Laboratory data

When K2Si4O9 (β, 298 K) is measured, the standard entropy is 265.68 J/(mol K). When LiCl(H2O) is measured, the standard entropy is 103 J/(mol K). When PbSeO4 (derived from selected Gibbs energy and enthalpy, 298.15 K) is measured, the standard entropy is 167.7 J/(mol K). When Sc (P63/mmc, α, close-packed hexagonal, 298 K) is measured, the standard entropy is 34.6 J/(mol K). Researchers measured FeI2 (298 K) and found that its standard entropy is 167 J/(mol K). When ScCl3 (trigonal) is measured, the standard entropy is 128 J/(mol K). When CdTe (298 K) is measured, the standard entropy is 100.4 J/(mol K). When CdSeO3 (298 K) is measured, the standard entropy is 138.1 J/(mol K). When CsOH (298 K) is measured, the standard entropy is 99 J/(mol K). Researchers measured CrS (C2/c, monoclinic, 298 K) and found that its standard entropy is 64.02 J/(mol K). When Te (298 K) is measured, the standard entropy is 49.7 J/(mol K). When Ag2S (high-temperature cubic form) is measured, the standard entropy is 150.6 J/(mol K). Researchers measured KAl(SO4)2 (298 K) and found that its standard entropy is 205 J/(mol K). When MgAl2O4 (Fd-3m, spinel, includes disorder from about 15% inversion, 298.15 K) is measured, the standard entropy is 88.692 J/(mol K). Researchers measured S (orthorhombic, 298 K) and found that its standard entropy is 32.05 J/(mol K). Researchers measured As2S3 (orpiment, 298 K) and found that its standard entropy is 163.18 J/(mol K). Researchers measured Ag0.84Sn1.16Se2 (298 K) and found that its standard entropy is 182.7 J/(mol K). Researchers measured Nb (298 K) and found that its standard entropy is 37.7 J/(mol K). Researchers measured SiC (cubic, 298 K) and found that its standard entropy is 16.61 J/(mol K). Researchers measured MnCl2(H2O)2 (monoclinic) and found that its standard entropy is 218.8 J/(mol K). Researchers measured Cr2N (hexagonal, 298 K) and found that its standard entropy is 65.3 J/(mol K). Researchers measured Cu (Fm-3m, fcc, annealed pure copper, 298.15 K) and found that its standard entropy is 33.13 J/(mol K). When SiC (P63mc, α, 298 K) is measured, the standard entropy is 16.46 J/(mol K). Researchers measured ZnCO3 (smithsonite, 298.15 K) and found that its standard entropy is 81.2 J/(mol K).